Reported measurements

| compound | unit cell, measured |
|---|---|
| ZrSiO4 (zircon) | a = 6.61 Å, c = 6.01 Å |
| MgMn4(Fe0.5Al0.5)4Zn4(PO4)8(OH)4(H2O)20 (ferraioloite, 298 K) | a = 25.32 Å, b = 6.345 Å, c = 15.267 Å |